Values from experiment

When ZnTe is measured, the band gap is 2.1 eV.
When ZnS (direct, 300 K) is measured, the band gap is 3.6 eV.